formula	density (experimental) [g/cm³]
LiAlSi4O10 (petalite, mean specific gravity of gem material)	2.42
MgO (pore-free)	3.5
SiO2 (cristobalite, tetragonal)	2.3
OsCl4 (293 K)	4.38
CaCO3 (R-3c, calcite)	2.72
Ca5CO3(SiO4)2 (β, spurrite)	3
WC (hexagonal, X-ray density)	15.77
FeO	5.75
AgFe3(SO4)2(OH)6 (R3m, argentojarosite, natural mineral, slight K content)	3.66
AlB12 (α)	2.557
UB12 (cubic, theoretical density)	5.85
FeS2 (Pnnm, marcasite, from specific gravity)	4.92